{"formula": "PbNb2O6 (R3m, changbaiite)", "source": "lab-measured", "density [g/cm³]": 6.48}
{"formula": "Nd(OH)3 (P63/m)", "source": "lab-measured", "density [g/cm³]": 4.88}
{"formula": "Cs2LiLaCl6 (Fm-3m, elpasolite, Ce-doped)", "source": "lab-measured", "density [g/cm³]": 3.3}
{"formula": "CuFe2O4 (spinel, 293 K)", "source": "lab-measured", "density [g/cm³]": 5.42}
{"formula": "Cr (approximate average value, 277 K)", "source": "lab-measured", "density [g/cm³]": 7.1}
{"formula": "Ba4LaGe3SbSe13 (monoclinic, calculated from X-ray cell)", "source": "lab-measured", "density [g/cm³]": 5.27}
{"formula": "PbCl2 (Pnma, cotunnite)", "source": "lab-measured", "density [g/cm³]": 5.98}
{"formula": "CoSbS (Pca21, willyamite)", "source": "lab-measured", "density [g/cm³]": 7.02}
{"formula": "Ni(ClO4)2(H2O)6 (P6/mmm)", "source": "lab-measured", "density [g/cm³]": 2.25}
{"formula": "BaCrO4 (orthorhombic, 288 K)", "source": "lab-measured", "density [g/cm³]": 4.498}
{"formula": "Si3N4 (ceramic, engineering ceramic, approximate)", "source": "lab-measured", "density [g/cm³]": 3.2}
{"formula": "Cr2S3", "source": "lab-measured", "density [g/cm³]": 3.97}
{"formula": "Se (α monoclinic (red))", "source": "lab-measured", "density [g/cm³]": 4.46}
{"formula": "NaAl3(SO4)2(OH)6 (R-3m, natroalunite)", "source": "lab-measured", "density [g/cm³]": 2.819}
{"formula": "Na2Cu(CO3)2(H2O)3 (chalconatronite)", "source": "lab-measured", "density [g/cm³]": 2.27}
{"formula": "ZrB2 (hexagonal)", "source": "lab-measured", "density [g/cm³]": 6.085}
{"formula": "Mg3Si2O5(OH)4 (Cm, chrysotile, approximate)", "source": "lab-measured", "density [g/cm³]": 2.55}
{"formula": "LuN (cubic, theoretical (fully dense) density)", "source": "lab-measured", "density [g/cm³]": 11.59}
{"formula": "Ag2S (P21/c, acanthite, X-ray density)", "source": "lab-measured", "density [g/cm³]": 7.24}
{"formula": "Cu2GeS3 (H.T.)", "source": "lab-measured", "density [g/cm³]": 4.45}
{"formula": "Mn (gamma)", "source": "lab-measured", "density [g/cm³]": 7.21}
{"formula": "LaB4", "source": "lab-measured", "density [g/cm³]": 5.39}
{"formula": "LiCl (295 K)", "source": "lab-measured", "density [g/cm³]": 2.068}
{"formula": "Cu5FeS4 (high-bornite, cubic, 513 K)", "source": "lab-measured", "density [g/cm³]": 5.008}
{"formula": "LiF (298 K)", "source": "lab-measured", "density [g/cm³]": 2.639}
{"formula": "SiO2 (α-quartz)", "source": "lab-measured", "density [g/cm³]": 2.6}
{"formula": "KSCN (orthorhombic, 287 K)", "source": "lab-measured", "density [g/cm³]": 1.886}
{"formula": "SiO2 (amorphous, vitreous silica, theoretical full density)", "source": "lab-measured", "density [g/cm³]": 2.2}
{"formula": "BeO (ceramic, wurtzite, 298 K)", "source": "lab-measured", "density [g/cm³]": 3.02}
{"formula": "Se (hexagonal, 293 K)", "source": "lab-measured", "density [g/cm³]": 4.79}
{"formula": "Gd3Ga5O12 (Ia-3d, garnet)", "source": "lab-measured", "density [g/cm³]": 7.05}
{"formula": "LiAlSi2O6 (spodumene (beta))", "source": "lab-measured", "density [g/cm³]": 2.35}